Experimental results

formula & method & density [g/cm³] \\
\hline
CdS (zincblende, 300 K) & experiment & 4.87 \\